Measured properties

Researchers measured Ga0.5In0.5P (composition x about 0.5, with GaAs, Ga0.5In0.5P's edge is higher) and found that its size of the conduction band offset is 137 meV.
When GaAs (from envelope-function fit to measured intersubband transitions, Al fraction approximate, with Al0.06Ga0.94As, Al0.06Ga0.94As's edge is higher) is measured, the size of the conduction band offset is 56 meV.
Researchers measured Al0.48In0.52As (film, lattice matched, grown by CBE, with InP, Al0.48In0.52As's edge is higher) and found that its size of the conduction band offset is 252 meV.
Researchers measured ZnSe (with ZnS0.25Se0.75) and found that its size of the conduction band offset is 10 meV.
Researchers measured ZnSe (type I, with Zn0.77Mn0.23Se) and found that its size of the conduction band offset is 90 meV.